Measured properties

Researchers measured Ti0.93Co0.07O2 (film, anatase, approximate, after high-temperature anneal, no Co clusters seen) and found that its Curie temperature is 650 K.
When Fe4(Fe(CN)6)3 (insoluble Prussian blue) is measured, the Curie temperature is 5.5 K.
When Co0.6Zn0.4Fe2O4 (approximate) is measured, the Curie temperature is 550 K.
Researchers measured CuCrRhSe4 (Fd-3m, spinel) and found that its Curie temperature is 270 K.